Measured properties

SrTiO3 (film, MBE film, with GaAs, GaAs's edge is higher) was studied experimentally, and its size of the valence band offset equals 2.5 eV.

Si ((111) face, n-type Si, H-passivated surface, with Bi2Se3) was studied experimentally, and its size of the valence band offset equals 0.19 eV.

Si (strained Si on Ge(001), with Ge) was studied experimentally, and its size of the valence band offset equals 0.22 eV.

As measured, Cu2O (film, annealed at 673 K, with CuO, Cu2O's edge is higher) is found to have a size of the valence band offset of 0.38 eV.

As measured, CdTe ((110) face, crystalline CdTe on cleaved GaAs(110), with GaAs) is found to have a size of the valence band offset of 0.21 eV.

As measured, SiO2 (amorphous, film, (111) face, face is that of the Si substrate, with Si, Si's edge is higher) is found to have a size of the valence band offset of 4.4 eV.

(Al0.5Ga0.5)2O3 (film, ALD Al2O3 on PLD film, type I, with Al2O3, (Al0.5Ga0.5)2O3's edge is higher) was studied experimentally, and its size of the valence band offset equals 0.33 eV.

As measured, Ge ((110) face, Ge grown on ZnSe, with ZnSe) is found to have a size of the valence band offset of 1.5 eV.

ZrO2 (film, epitaxial yttria-stabilised ZrO2 on Si(001), with Si, Si's edge is higher) was studied experimentally, and its size of the valence band offset equals 3 eV.

As measured, CuInSe2 (amorphous Ge on fractured CuInSe2, staggered gaps, with Ge, Ge's edge is higher) is found to have a size of the valence band offset of 0.48 eV.

As measured, Si ((100) face, ultrathin oxide, 850 C wet oxidation, with SiO2, Si's edge is higher) is found to have a size of the valence band offset of 4.4 eV.